Experiment gives TiO2 (film, visible, wavelength not stated; varies with film structure) a refractive index of 2.3. Experiments find that InSb (at 600 nm) has a refractive index of 4.24. Experiments find that Pt(NH3)2(SCN)2 (isomer with NH3 trans to SCN, least principal value) has a refractive index of 1.73. Experiments find that Ag (at 600 nm, bulk metal) has a refractive index of 0.06. Experiment gives SiO2 (at 632.8 nm, quartz, along c, 293 K) a refractive index of 1.5517. Experiment gives GaSe (at 3391.3 nm, along c) a refractive index of 2.46. Experiments find that Fe3B7O13Cl (at 589 nm, ericaite, single value) has a refractive index of 1.75. Experiments find that SiO2 (at 336500 nm, quartz, at 0.891 THz) has a refractive index of 2.1133. Experiment gives Na4SnBe2Si6O16(OH)4 (at 589 nm, sorensenite, Nakalaq sample, least principal value) a refractive index of 1.579. Experiment gives Cu (film, at 25.83 nm) a refractive index of 0.952. Experiment gives CaSO4 (at 589 nm, anhydrite, natural mineral) a refractive index of 1.58. Experiments find that FePO4(H2O)2 (at 589 nm, strengite, greatest principal value) has a refractive index of 1.74. Experiments find that NaH2PO4(H2O)2 (at 589 nm, greatest principal value) has a refractive index of 1.4814. Experiments find that CsBr (Pm-3m, at 589 nm, B2) has a refractive index of 1.7038. Experiments find that SnO2 (at 580 nm, probably evaporated film) has a refractive index of 2.08. Experiments find that LiNa5Mo9O30 (at 636.5 nm, middle principal value) has a refractive index of 2.0123.